Task: give the experimental result for Mo64Re16P10B10 (amorphous, liquid-quenched metallic glass).
Answer: superconducting temperature 8.7 K

Q: What superconducting temperature has been measured for YBa2Cu3O7 (oxygen content given only as 6+δ)?
A: 92 K.

Q: What superconducting temperature has been measured for V3Ga (Pm-3n, A15)?
A: 13.8 K.

Task: give the experimental result for LaRu2 (Fd-3m, C-15).
Answer: superconducting temperature 4.45 K

Task: give the experimental result for Hg (solid, isotopic mass 199.5).
Answer: superconducting temperature 4.185 K

Task: give the experimental result for Ca3Rh4Ge13 (cP40, Pr3Rh4Sn13 type).
Answer: superconducting temperature 2.1 K

Task: give the experimental result for Nb3.04Ge (Pm-3n, film, A15, transition midpoint, sputtered film).
Answer: superconducting temperature 21.36 K

Q: What superconducting temperature has been measured for Bi2Sr2Ca2Cu3O10 (orthorhombic, often with a small Pb addition)?
A: 110 K.

Task: give the experimental result for (Ni0.33Zr0.67)0.95V0.05 (amorphous).
Answer: superconducting temperature 2.25 K

Q: What superconducting temperature has been measured for AgMo4S5 (Mo6PbS8 type (hR15))?
A: 9.1 K.

Q: What superconducting temperature has been measured for Tl2Ca2Ba2Cu3O10 (Tl-2223, tetragonal, average for as-grown crystals; nominal oxygen content, not determined)?
A: 114 K.

Task: give the experimental result for Ti0.03Tc0.97 (P63/mmc, polycrystal, hcp, as-cast).
Answer: superconducting temperature 10.56 K

Task: give the experimental result for MgB2 (polycrystal, approximate, zero field anomaly).
Answer: superconducting temperature 39 K

Q: What superconducting temperature has been measured for In?
A: 3.408 K.

Task: give the experimental result for Tc0.9767Ni0.0233 (hcp).
Answer: superconducting temperature 7.25 K

Task: give the experimental result for Nd1.85Ce0.15CuO4 (oxygen content 4-delta; optimally annealed, sample B).
Answer: superconducting temperature 24.4 K